Zn₂GeO₄
Forbidden gap: 4.68 eV

BaZn(TeO₃)Cl₂
Forbidden gap: 4.48 eV